Ca1.94Sr0.06RuO4 (Pbca, S-Pbca) | experimental | magnetic order antiferromagnetic
Ho3Rh2 (polycrystal, Y3Rh2 type) | experimental | magnetic order ferromagnetic
Rb0.8Fe1.6Se2 (245-type, Fe-vacancy-ordered ThCr2Si2 type) | experimental | magnetic order antiferromagnetic
LaFe11.44Al1.56 (Fm-3c, NaZn13 type, antiferromagnetic between 127 and 186 K) | experimental | magnetic order ferromagnetic
BiFeO3 (R3c, perovskite, G-type with spatial spin modulation) | experimental | magnetic order antiferromagnetic
Sr2MnGaO5.5 (C-type) | experimental | magnetic order antiferromagnetic
Nd2Co12P7 | experimental | magnetic order antiferromagnetic
BiFeO3 (R3c, G-type with long-period spin cycloid, bulk) | experimental | magnetic order antiferromagnetic
NiTiO3 | experimental | magnetic order antiferromagnetic
CePt4Ge9Sb3 (Im-3, skutterudite) | experimental | magnetic order antiferromagnetic
CuCs2Cl4(H2O)2 | experimental | magnetic order ferromagnetic
GdCuGe (P6/mmm, AlB2 type) | experimental | magnetic order antiferromagnetic